Measured properties

Ti0.27V0.73 (Im-3m, β (bcc), from VRH-averaged elastic constants, elastic) | measured | Debye temperature 369 K
Zr (hexagonal, approximate) | measured | Debye temperature 290 K
Au (fcc) | measured | Debye temperature 170 K
MgO (low-temperature limit, near 0 K, calorimetric) | measured | Debye temperature 946 K
Er (low-temperature limit) | measured | Debye temperature 189 K
Zr3Rh (amorphous, liquid quenched, calorimetric) | measured | Debye temperature 191 K
C (Fd-3m, diamond, effective, 0-800 C, calorimetric, 273 to 1073 K) | measured | Debye temperature 1800 K
Ga | measured | Debye temperature 320 K
C (Fd-3m, diamond, from Debye-type fit to thermal expansion) | measured | Debye temperature 1860 K
Pu (P21/m, α, calorimetric) | measured | Debye temperature 165 K
NaBr | measured | Debye temperature 243 K
Al (cubic, elastic, 0 K) | measured | Debye temperature 430.56 K
Sn (limit T to 0 K, elastic) | measured | Debye temperature 201 K
Te (from measurements near half the Debye temperature) | measured | Debye temperature 130 K
Cu2S (Aem2, α) | measured | Debye temperature 300 K
Au (low-temperature limit, calorimetric, 0 K) | measured | Debye temperature 162 K
Fe | measured | Debye temperature 360 K
Fe (minor C, Si, Mn, 0.27% Ni impurities, elastic, 298 K) | measured | Debye temperature 464 K
AlSb (F-43m, zincblende, 300 K) | measured | Debye temperature 292 K
Er (hexagonal, low-temperature value) | measured | Debye temperature 195 K
Zn (from low-temperature T^3 heat capacity, calorimetric) | measured | Debye temperature 327 K
Au (fcc, approximate, temperature dependent) | measured | Debye temperature 170 K
Sn (white, calorimetric) | measured | Debye temperature 189 K
La (α) | measured | Debye temperature 142 K